Experiments find that Ir0.9Os0.1 (at 472 nm, cubic, natural osmiridium, 10% Os) has a reflectance of 75.8 %. Experiments find that Au0.354Ag0.646 (at 470 nm, 500 fine) has a reflectance of 81.5 %. Experiment gives Cu (film, at 500 nm, evaporated film, 298 K) a reflectance of 62 %. Experiments find that SiO2 (at 500 nm, mainly polished surfaces, 298 K) has a reflectance of 4 %. Experiment gives Pd5Sb2 (at 580 nm, stibiopalladinite, R1 of anisotropic section, minor Cu) a reflectance of 54.4 %. Experiments find that As8S9 (P2/c, at 400 nm, alacranite, R2, higher of two polarisations) has a reflectance of 14 %. Experiments find that Cu3As (I-43d, at 400 nm, domeykite) has a reflectance of 43.6 %. Experiments find that NH4Cl (at 63000 nm, solid, residual-ray band) has a reflectance of 54.7 %. Experiment gives SrTiO3 (at 10000 nm, polished surface) a reflectance of 3 %. Experiment gives CaMn2O4 (at 589 nm, marokite, minimum of anisotropic reflectance, polished section) a reflectance of 16 %. Experiments find that Cr (at 1000 nm, polished metal) has a reflectance of 57 %. Experiment gives Cu5As2 (at 400 nm, koutekite, R2 of anisotropic polished section) a reflectance of 50.8 %. Experiment gives Ag (at 357 nm, mainly polished surfaces, 298 K) a reflectance of 75 %. Experiment gives Bi2Te2S (at 586 nm, tetradymite, natural mineral, mean over grains and orientations) a reflectance of 54.2 %. Experiment gives Co (at 3060 nm) a reflectance of 76.7 %. Experiments find that Pd6.5Ag0.5Pb4 (P3121, at 470 nm, norilskite, Re' (partly extraordinary), natural mineral) has a reflectance of 48.8 %. Experiment gives Al (at 800 nm, optically smooth, normal incidence, 298 K) a reflectance of 87 %. Experiments find that Ge (single surface, weakly absorbing spectral region) has a reflectance of 36 %. Experiment gives Na0.3CrS2(H2O) (at 580 nm, schöllhornite, R1, lower value of bireflectant section) a reflectance of 15.5 %. Experiment gives Cu3Se2 (P-421m, at 700 nm, umangite, R1 of bireflectance pair) a reflectance of 30.6 %. Experiment gives Ag (at 640 nm, native silver) a reflectance of 90.7 %. Experiments find that Ni9Sb2S8 (P4/mmm, at 580 nm, tučekite, R2, polished section, natural mineral with minor Fe, Co) has a reflectance of 49.4 %. Experiment gives FeS2 (pyrite, white light, natural mineral, mean value) a reflectance of 54.5 %. Experiments find that Rh (polycrystal, at 302 nm, fcc, polished) has a reflectance of 67 %.